Laboratory data

According to lab measurements, Ag has an elastic constant C12 of 97 GPa.

In the laboratory, Ni (Fm-3m, fcc, 300 K) shows an elastic constant C12 of 154 GPa.

According to lab measurements, TiC (cubic, 298 K) has an elastic constant C12 of 106 GPa.

In the laboratory, MgCO3 (magnesite, 298 K) shows an elastic constant C12 of 76 GPa.

According to lab measurements, CdS (hexagonal, constant electric field) has an elastic constant C12 of 53 GPa.

In the laboratory, CaMoO4 (tetragonal) shows an elastic constant C12 of 66 GPa.

According to lab measurements, YbB6 (200 K) has an elastic constant C12 of 81 GPa.

In the laboratory, KI (293 K) shows an elastic constant C12 of 4.3 GPa.

In the laboratory, Pb0.8513Tl0.1487 (296 K) shows an elastic constant C12 of 41 GPa.

In the laboratory, KI (Fm-3m, NaCl structure, adiabatic, 298 K) shows an elastic constant C12 of 4.1 GPa.

In the laboratory, MnO (Fm-3m, NaCl structure) shows an elastic constant C12 of 114 GPa.

According to lab measurements, Li (300 K) has an elastic constant C12 of 11 GPa.

In the laboratory, Cu (298 K) shows an elastic constant C12 of 122 GPa.

In the laboratory, PbS shows an elastic constant C12 of 35 GPa.

In the laboratory, Fe (Im-3m, bcc, adiabatic, 300 K) shows an elastic constant C12 of 136 GPa.

In the laboratory, LiBr (Fm-3m, NaCl type, 300 K) shows an elastic constant C12 of 19 GPa.